Measured properties

PuC (Fm-3m, NaCl type, 298 K) | experimental | heat capacity 47.3 J/(mol K)
U (Cmcm, α, 297.71 K) | experimental | heat capacity 27.5 J/(mol K)
Cu (293 K) | experimental | heat capacity 24.34 J/(mol K)
Ca (mean over 0 to 100 C, 273 to 373 K) | experimental | heat capacity 25 J/(mol K)
S (α, rhombic) | experimental | heat capacity 22.64 J/(mol K)
Ta2O5 (298.15 K) | experimental | heat capacity 135.05 J/(mol K)
GaAs (298 K) | experimental | heat capacity 48.4 J/(mol K)
SiC (α, 298 K) | experimental | heat capacity 26.8 J/(mol K)
CuO (295 K) | experimental | heat capacity 43.46 J/(mol K)
RbCl (Fm-3m, B1, 298.15 K) | experimental | heat capacity 52.3 J/(mol K)
Na2WO4 (298 K) | experimental | heat capacity 139.8 J/(mol K)
Fe2O3 (hematite, 293 K) | experimental | heat capacity 106 J/(mol K)
CaC2 (298 K) | experimental | heat capacity 62.42 J/(mol K)
NaClO3 (P213, G0_3, 298 K) | experimental | heat capacity 100.8 J/(mol K)
Mg (mean over 0 to 100 C, 273 to 373 K) | experimental | heat capacity 25.45 J/(mol K)
CrF3 (298 K) | experimental | heat capacity 78.7 J/(mol K)
Ga (298 K) | experimental | heat capacity 25.8 J/(mol K)
Hg2Cl2 (298 K) | experimental | heat capacity 101.7 J/(mol K)
Na2B4O7 (298 K) | experimental | heat capacity 186.8 J/(mol K)
Cu2S (α, 298 K) | experimental | heat capacity 76.1 J/(mol K)
Rb (298 K) | experimental | heat capacity 28.7 J/(mol K)
S (rhombic, 273 to 305 K) | experimental | heat capacity 23.06 J/(mol K)
Ag3AsS3 (proustite, 323 K) | experimental | heat capacity 170 J/(mol K)
KF (Fm-3m, B1, 298 K) | experimental | heat capacity 48.97 J/(mol K)
Mo (mean over 0 to 100 C, 273 to 373 K) | experimental | heat capacity 24.9 J/(mol K)
MgO (periclase, 273 K) | experimental | heat capacity 35 J/(mol K)
BaUO4 (Pbcm, orthorhombic, 300 K) | experimental | heat capacity 144.2 J/(mol K)
V (mean over 20-100 C, 293 to 373 K) | experimental | heat capacity 25.6 J/(mol K)
As (273 K) | experimental | heat capacity 25.7 J/(mol K)
KAsO3 (mean over range, previously fused, 290 to 372 K) | experimental | heat capacity 106 J/(mol K)
Ag (single value tabulated for 0-400 C) | experimental | heat capacity 24.8 J/(mol K)
SiC (ceramic, β, pressureless-sintered dense commercial ceramic) | experimental | heat capacity 26.8 J/(mol K)